ThS (Fm-3m, NaCl type) | experimental | unit cell a = 5.682 Å
NbGe2 (P6222, CrSi2 type) | experimental | unit cell a = 4.957 Å